Laboratory data

According to lab measurements, CaAl(AlSi)O6 (Ca-Al pyroxene, 298 K) has a formation enthalpy of -3279 kJ/mol.
In the laboratory, Fe3Al2Si3O12 (almandine, 298 K) shows a formation enthalpy of -5260.6 kJ/mol.